Band-gap energy
- UNiGa: 0 eV
- dinickel boride (Ni₂B): 0 eV
- NpNiSi₂: 0 eV
- Ce₇Ni₃: 0 eV